Experimental results

Measurements on SrB6O10(H2O)4 (P21/c, tunellite) yield a density of 2.4 g/cm³.